formula & method & melting point [K] \\
\hline
UO2 & experiment & 3151 \\
Na2SO4(H2O)10 (incongruent, to Na2SO4 and water) & experiment & 305.6 \\
Mn (δ-cubic) & experiment & 1518 \\
(Fe0.6Ni0.4)3(V0.96Ti0.04) & experiment & 1673 \\
Cr2O3 & experiment & 2707 \\
B4C & experiment & 2673 \\
N2 (solid) & experiment & 62.1 \\
Cs2BeCl4 (congruent) & experiment & 881 \\
CoSbTe (incongruent, peritectic temperature, approximate) & experiment & 1200 \\
InSb & experiment & 797 \\
Ce (bcc) & experiment & 1068 \\
Na2HPO4(H2O)12 (salt hydrate, melts in its water of crystallisation) & experiment & 308 \\
SeBr4 & experiment & 396.15 \\
Rb & experiment & 311.7 \\
AgAlTe2 & experiment & 1000 \\
CuGaS2 & experiment & 1550 \\